- Si (singly negative charge state, electron-irradiated, for divacancy): defect level below the conduction band (lab-measured) 0.413 eV
- GaAs (donor, low concentration, for Te): defect level below the conduction band (lab-measured) 0.006 eV